When Na (Im-3m, bcc) is measured, the unit cell is a = 4.2 Å.

Researchers measured Rh2O3 (R-3c, I, corundum, 298 K) and found that its unit cell is c = 13.853 Å.